Measured properties

WSBr4 (shorter of the listed distances for this pair, for W-Br) by measurement -> bond length 2.54 Å
Na2Al2Si3O10(H2O)2 (natrolite, mean over T3 tetrahedron, for Al-O) by measurement -> bond length 1.737 Å
Gd2O3 (Mn2O3 type, for Gd-O) by measurement -> bond length 2.31 Å
Al2O3 (R-3c, corundum, longer of two distances in AlO6 octahedron, for Al-O) by measurement -> bond length 1.97 Å
Zr(OH)2(NO3)2(H2O)4 (for Zr-O) by measurement -> bond length 2.22 Å
Pb2Sr2CeCu3O8 (Cmmm, powder, for Ce-O) by measurement -> bond length 2.4857 Å
MoO3 (α, orthorhombic, third of five distinct Mo-O bonds in distorted octahedron, occurs twice, for Mo-O) by measurement -> bond length 1.95 Å
MnS2 (Pa-3, pyrite, for S-S) by measurement -> bond length 2.09 Å